Measured properties

formula & method & Schottky defect formation energy [eV] \\
\hline
PbS (singly ionised vacancy pair, from Arrhenius slope, 1000 to 1200 K) & experiment & 1.6 \\
KCl & experiment & 2.31 \\